Task: give the experimental result for AlN (ceramic, substrate ceramic).
Answer: Young's modulus 330 GPa

Q: What Young's modulus has been measured for Pd77.5Ag6Si16.5 (amorphous)?
A: 85 GPa.

Q: What Young's modulus has been measured for Cu (polycrystal, annealed, 98.82% Cu)?
A: 116.04 GPa.

Task: give the experimental result for SiC (ceramic, pressureless sintered, 3.10 g/cm3).
Answer: Young's modulus 360 GPa

Task: give the experimental result for CoSn3.
Answer: Young's modulus 98 GPa

Q: What Young's modulus has been measured for SiC (ceramic, hot-isostatic-pressed, >99.5% SiC, zero porosity)?
A: 450 GPa.

Q: What Young's modulus has been measured for Cu (polycrystal, plate, student laboratory measurement example)?
A: 129 GPa.

Task: give the experimental result for Ir (bulk value).
Answer: Young's modulus 524 GPa